Ga0.7In0.3Sb (polycrystal, 300 K) by measurement -> zone-centre TO phonon 27 meV
InP (zincblende, 300 K) by measurement -> zone-centre TO phonon 38 meV
C (Fd-3m, diamond, Raman phonon, degenerate with LO, 100 K) by measurement -> zone-centre TO phonon 166 meV
AlAs (F-43m, film, zincblende, polycrystalline film, 300 K) by measurement -> zone-centre TO phonon 45 meV
Ga0.38In0.62As (film, GaAs-like mode, 300 K) by measurement -> zone-centre TO phonon 31 meV
GaAs0.93Sb0.07 (polycrystal, 298 K) by measurement -> zone-centre TO phonon 33 meV
Si (zone-centre optical phonon) by measurement -> zone-centre TO phonon 64 meV